[experimental] AuCl3 (298 K): standard entropy = 144.3 J/(mol K)
[experimental] CsBrO3 (298 K): standard entropy = 162 J/(mol K)
[experimental] LiI(H2O)3: standard entropy = 250 J/(mol K)
[experimental] NaUO3 (298.15 K): standard entropy = 132.84 J/(mol K)
[experimental] Cd(NO3)2(H2O)4 (orthorhombic): standard entropy = 393 J/(mol K)
[experimental] ZrO2 (α, 298 K): standard entropy = 50.36 J/(mol K)
[experimental] Cu3P (hexagonal, 298 K): standard entropy = 119.2 J/(mol K)
[experimental] Ce2O3 (298 K): standard entropy = 152.4 J/(mol K)
[experimental] FeO (298 K): standard entropy = 59 J/(mol K)
[experimental] Al2O3(H2O) (Pnma, diaspore, 298 K): standard entropy = 70.54 J/(mol K)
[experimental] GeO2 (298 K): standard entropy = 40 J/(mol K)
[experimental] Co(OH)2 (hexagonal, 298 K): standard entropy = 93.3 J/(mol K)
[experimental] SiO2 (298 K): standard entropy = 42 J/(mol K)
[experimental] B (β-rhombohedral, 298 K): standard entropy = 5.87 J/(mol K)
[experimental] ZnI2 (298 K): standard entropy = 161.5 J/(mol K)
[experimental] Al2SiO5 (sillimanite, 298.15 K): standard entropy = 96.11 J/(mol K)
[experimental] Fe0.947O (Fm-3m, wüstite, 298 K): standard entropy = 57.59 J/(mol K)
[experimental] NaAl3Si3O10(OH)2 (paragonite, disordered, 298 K): standard entropy = 295.8 J/(mol K)
[experimental] PbO (298 K): standard entropy = 66.5 J/(mol K)
[experimental] ZnSiAs2 (integrated from measured Cp, 298 K): standard entropy = 129 J/(mol K)
[experimental] MoO3 (298 K): standard entropy = 77.8 J/(mol K)
[experimental] U3O8 (orthorhombic, 298 K): standard entropy = 282.6 J/(mol K)
[experimental] Ca3Al2Si3O12 (grossular, 298 K): standard entropy = 255.2 J/(mol K)
[experimental] K2SiO3 (orthorhombic, 298 K): standard entropy = 146.1 J/(mol K)